Experimental results

K3H(TiO)4(SiO4)3(H2O)4 (powder, cubic, pharmacosiderite type) by measurement -> unit cell a = 7.764 Å
LaNi3 (hexagonal) by measurement -> unit cell a = 5.083 Å, c = 25.09 Å
Ni2FeO2(BO3) (bonaccordite) by measurement -> unit cell a = 9.213 Å, b = 12.229 Å, c = 3.001 Å
Ho(OH)2Cl (1s monoclinic) by measurement -> unit cell a = 6.198 Å
WAl4 (WAl4 type) by measurement -> unit cell a = 5.272 Å, b = 17.77 Å, c = 5.218 Å
In8Pb1.6Bi4S19 (monoclinic) by measurement -> unit cell a = 29.167 Å, b = 3.872 Å, c = 15.554 Å
FeS (P4/nmm, mackinawite) by measurement -> unit cell a = 3.679 Å
MgGa1.6Fe0.4O4 (Fd-3m, polycrystal, spinel, quenched) by measurement -> unit cell a = 8.288 Å
YBa2Cu3O6 (tetragonal) by measurement -> unit cell a = 3.857 Å, c = 11.819 Å
Pd2MnSb (Fm-3m, Cu2MnAl type) by measurement -> unit cell a = 6.38 Å
Mg(ReO4)2(H2O)4 by measurement -> unit cell a = 7.692 Å, b = 7.026 Å, c = 6.469 Å
BaAl2Si2O8 (paracelsian) by measurement -> unit cell a = 9.065 Å, b = 9.568 Å, c = 8.578 Å
LaPt2 (Fd-3m, C15) by measurement -> unit cell a = 7.776 Å
NaCdIn2(PO4)3 (monoclinic) by measurement -> unit cell b = 12.959 Å
Ba6CuIr4O15 (R32) by measurement -> unit cell a = 10.12 Å, c = 13.41 Å
Co (Fm-3m, fcc (β), 293 K) by measurement -> unit cell a = 3.55 Å
Ba0.5Al3(SO4)2(OH)6 (R-3m, walthierite) by measurement -> unit cell a = 6.992 Å, c = 34.433 Å
Si (cF8) by measurement -> unit cell a = 5.431 Å
Ti3Hg (cubic) by measurement -> unit cell a = 5.192 Å
AgI (F-43m, cubic) by measurement -> unit cell a = 6.47 Å
Cs2KFe(CN)6 by measurement -> unit cell a = 11.14 Å, b = 8.131 Å, c = 7.66 Å
NdNa5(WO4)4 (I41/a) by measurement -> unit cell a = 11.559 Å, c = 11.453 Å
HfS2 (P-3m1, C6) by measurement -> unit cell a = 3.622 Å, c = 5.88 Å
MnNi0.65V1.35O4 (Fd-3m, spinel) by measurement -> unit cell a = 8.474 Å
Pr (α, hcp, structure assignment uncertain, 293 K) by measurement -> unit cell a = 3.669 Å
Cs2O (R-3m, anti-CdCl2 type) by measurement -> unit cell a = 4.269 Å
ZnFe2O4 (Fd-3m, film, cubic spinel, as-sputtered in 8 mTorr Ar, nanocrystalline, strained) by measurement -> unit cell a = 8.68 Å
Y0.85Ca0.15Ba2Cu3O6.68 (ceramic, orthorhombic) by measurement -> unit cell a = 3.816 Å, b = 3.876 Å, c = 11.66 Å
RbScO2 (R-3m, powder, α, α-NaFeO2 type) by measurement -> unit cell a = 3.25 Å, c = 19.2 Å
BaCdO2 (orthorhombic) by measurement -> unit cell a = 6.168 Å, b = 3.66 Å, c = 11.95 Å
CaRh1.2Sn4.5 (phase I, primitive cubic) by measurement -> unit cell a = 9.702 Å
VOCl (bulk) by measurement -> unit cell a = 3.78 Å, b = 3.3 Å, c = 7.91 Å